Y2Fe14B (tetragonal) by measurement -> saturation moment per atom 1.8 μB
TbMn2 (Fd-3m, C15) by measurement -> saturation moment per atom 2.67 μB
Tb2Co7B3 (P6/mmm) by measurement -> saturation moment per atom 1 μB
Co2FeAl (film, sputtered film, not fully L2_1 ordered) by measurement -> saturation moment per atom 1.2 μB
TbOs2 (P63/mmc, C14) by measurement -> saturation moment per atom 2.44 μB
Pd0.9947Fe0.0053 by measurement -> saturation moment per atom 0.0581 μB
Ni3Mn (Pm-3m, Cu3Au type, ordered, annealed near 400 C, low temperature, highest value) by measurement -> saturation moment per atom 1.1 μB
Fe2VO4 (Fd-3m, spinel, 4.2 K) by measurement -> saturation moment per atom 0.103 μB